As measured, MnO2 is found to have a refractive index of 2.4. As measured, Mg(NH4)2(SO4)2(H2O)6 (at 589 nm, middle principal value, 298 K) is found to have a refractive index of 1.473. (NH4)2Mg(CrO4)2(H2O)6 (at 589 nm, middle principal value) was studied experimentally, and its refractive index equals 1.6371. Zn(ClO4)2(H2O)6 (at 589 nm, hexagonal, along c) was studied experimentally, and its refractive index equals 1.48. As measured, Si (film, at 10600 nm, sputtered layer) is found to have a refractive index of 3.74. As measured, ThSiO4 (P21/c, at 589 nm, β, monazite type (huttonite), natural mineral, middle principal value) is found to have a refractive index of 1.9. As measured, LiNbO3 (ordinary index n0, in the basal plane) is found to have a refractive index of 2.286. CaCO3 (at 589 nm, aragonite, pure aragonite, greatest principal value) was studied experimentally, and its refractive index equals 1.685. Sr2B11O16(OH)5(H2O) (Cc, at 589 nm, veatchite, least principal value) was studied experimentally, and its refractive index equals 1.551. K6Sm4(SO4)9(H2O)8 (C2/c, at 488 nm, monoclinic, least principal value, 298 K) was studied experimentally, and its refractive index equals 1.553. NaH2PO4(H2O)1 (at 535 nm, least principal value) was studied experimentally, and its refractive index equals 1.4583. As measured, Ge (long-wavelength electronic limit) is found to have a refractive index of 3.97. (NH4)2Mn(BeF4)2(H2O)6 (at 589 nm, greatest principal value) was studied experimentally, and its refractive index equals 1.392. K2Fe(SO4)2(H2O)6 (at 486 nm, middle principal value) was studied experimentally, and its refractive index equals 1.489. As measured, HCaAsO4(H2O)2 (at 589 nm, greatest principal value) is found to have a refractive index of 1.594. Pt(NH3)2Cl4 (isomer with NH3 trans to NH3, middle principal value) was studied experimentally, and its refractive index equals 1.856. As measured, KMgCl3(H2O)6 (Pban, at 589 nm, carnallite, greatest principal value) is found to have a refractive index of 1.494. SrHPO4 (at 589 nm, least principal value, 298 K) was studied experimentally, and its refractive index equals 1.608. As measured, Be3Al2Si6O18 (at 589 nm, beryl, emerald and aquamarine) is found to have a refractive index of 1.58. As measured, Na21Mg(SO4)10Cl3 (at 589 nm, d'ansite, natural) is found to have a refractive index of 1.488. As measured, MnO (Fm-3m, at 589 nm, manganosite) is found to have a refractive index of 2.19. As measured, Ca3.311Mn2.618Mg0.119Zn0.048Fe0.026Si5.940O18 (at 589 nm, bustamite, middle principal value) is found to have a refractive index of 1.674. As measured, CeO2 (film, at 550 nm, coating material, approximate wavelength (visible)) is found to have a refractive index of 2.35. NiCO3(H2O)6 (at 589 nm, hellyerite, biaxial crystal) was studied experimentally, and its refractive index equals 1.503. Mg3B2(OH)6(PO4)2(H2O)6 (at 589 nm, lueneburgite, New Mexico specimen, least principal value) was studied experimentally, and its refractive index equals 1.522. As measured, CaMgSi2O6 (at 589 nm, diopside, single value for birefringent crystal) is found to have a refractive index of 1.66. BaF2 (at 200 nm, cubic, 298 K) was studied experimentally, and its refractive index equals 1.557. Y3Al5O12 (Ia-3d, at 2940.3 nm, garnet, approximate, about 10% Ho-doped, at laser wavelength) was studied experimentally, and its refractive index equals 1.79. As measured, (NH4)2Ca2V10O28(H2O)15 (at 589 nm, greatest principal value) is found to have a refractive index of 1.81. K0.905Na0.071Ca0.024Al1.024Si2.976O8 (at 589 nm, orthoclase, greatest principal value) was studied experimentally, and its refractive index equals 1.5236. BeAl2O4 (chrysoberyl, Cr-doped, along a) was studied experimentally, and its refractive index equals 1.746. As measured, Y3Al5O12 (at 585.2 nm, garnet, 298 K) is found to have a refractive index of 1.8332.